Experiments find that ThTe2O6 (cubic) has a unit cell of a = 21.84 Å.
Experiment gives Sr2Al2Si10O4N14 (orthorhombic) a unit cell of a = 8.28 Å, b = 9.58 Å, c = 4.92 Å.
Experiment gives CeTe3 (CeTe3 type, oS16) a unit cell of a = 4.4 Å, b = 4.4 Å, c = 25.99 Å.
Experiment gives CdY4S7 (monoclinic) a unit cell of b = 3.81 Å.
Experiment gives TmAlO3 (P63/mmc) a unit cell of a = 3.64 Å, c = 10.51 Å.
Experiments find that SmNi2B2C (I4/mmm, 298 K) has a unit cell of c = 10.27 Å.
Experiments find that Hf4N3 (R-3m, powder, ζ) has a unit cell of a = 3.21 Å, c = 31.12 Å.
Experiment gives HoRuB2 (orthorhombic LuRuB2 type) a unit cell of a = 5.88 Å, b = 5.29 Å, c = 6.33 Å.
Experiments find that MnFe2O4 (Fd-3m, H1_1 (spinel type)) has a unit cell of a = 8.56 Å.
Experiments find that Ag2Se (α, orthorhombic) has a unit cell of a = 4.33 Å.
Experiments find that RbMnF3 (perovskite, cubic or pseudocubic perovskite cell) has a unit cell of a = 4.25 Å.
Experiments find that Nb0.855Rh0.145 (α Nb solid solution) has a unit cell of a = 3.26 Å.
Experiment gives CrCl2 (CaCl2 type) a unit cell of a = 5.97 Å, b = 6.62 Å, c = 3.49 Å.
Experiments find that Cu2Sn3S7 (monoclinic) has a unit cell of b = 7.34 Å.
Experiment gives Na8(AlSiO4)6(NO2)2 (P-43n, powder, sodalite, in air, before oxidation, 900 K) a unit cell of a = 9.06 Å.
Experiments find that AsSbU (P4/nmm, Cu2Sb type) has a unit cell of a = 4.15 Å, c = 8.46 Å.
Experiments find that Ag3SbS3 (pyrostilpnite) has a unit cell of a = 6.84 Å, b = 15.84 Å, c = 6.24 Å.
Experiments find that K2B4O7 (triclinic) has a unit cell of b = 9.6 Å.
Experiments find that CoGe1.5Se1.5 (skutterudite, pseudocubic cell) has a unit cell of a = 8.31 Å.
Experiments find that V3Au (Pm-3n, A15) has a unit cell of a = 4.88 Å.
Experiments find that Sr0.25La0.5TiO3 (Pm-3m, powder, perovskite, pseudocubic cell, octahedral tilting ignored) has a unit cell of a = 3.9 Å.
Experiments find that GaAs (300 K) has a unit cell of a = 5.65 Å.
Experiments find that Cu1.9Se (Fd-3m, cubic) has a unit cell of a = 5.74 Å.
Experiment gives Pr0.67Sr0.33Mn0.94Fe0.06O3 (ceramic, orthorhombic perovskite, 298 K) a unit cell of a = 5.45 Å, b = 7.71 Å, c = 5.48 Å.
Experiments find that NaAlSi3O8 (high albite) has a unit cell of a = 8.16 Å, b = 12.88 Å, c = 7.11 Å.
Experiments find that CuInS2 (I-42d, chalcopyrite) has a unit cell of c = 11.12 Å.
Experiment gives Ba3Cr2MoO9 (P63/mmc, hexagonal BaTiO3 type) a unit cell of a = 5.72 Å, c = 14 Å.
Experiments find that UC0.50N0.50 (Fm-3m, NaCl type) has a unit cell of a = 4.93 Å.
Experiment gives SiC (cubic) a unit cell of a = 4.35 Å.
Experiment gives CeSF (P4/nmm, powder, PbFCl type) a unit cell of a = 4.01 Å.
Experiments find that TmMnO3 (P63cm, hexagonal) has a unit cell of a = 6.06 Å, c = 11.4 Å.
Experiments find that Nb2O5 (B, 298 K) has a unit cell of a = 12.73 Å, b = 4.88 Å, c = 5.56 Å.